NdO0.75F0.25FeAs (1111) by measurement -> superconducting temperature 55 K